When DyRh3B2 (ErIr3B2 type) is measured, the monoclinic angle β is 90.9 °.